{"formula": "W (273 to 773 K)", "source": "measured", "linear thermal expansion coefficient [10⁻⁶/K]": 4.98}
{"formula": "Ti (polycrystal, commercially pure, annealed sheet, 273 to 373 K)", "source": "measured", "linear thermal expansion coefficient [10⁻⁶/K]": 8.64}
{"formula": "Al2O3 (ceramic)", "source": "measured", "linear thermal expansion coefficient [10⁻⁶/K]": 7.3}
{"formula": "SrB2O4 (polycrystal, crystallised glass, 293 to 573 K)", "source": "measured", "linear thermal expansion coefficient [10⁻⁶/K]": 1.2}
{"formula": "Al (373 to 673 K)", "source": "measured", "linear thermal expansion coefficient [10⁻⁶/K]": 26.41}
{"formula": "Be2C (300 K)", "source": "measured", "linear thermal expansion coefficient [10⁻⁶/K]": 5.6}
{"formula": "NbC0.42 (hexagonal, 298 to 1273 K)", "source": "measured", "linear thermal expansion coefficient [10⁻⁶/K]": 8.42}
{"formula": "Ni (commercial purity, typical value, 298 K)", "source": "measured", "linear thermal expansion coefficient [10⁻⁶/K]": 13.3}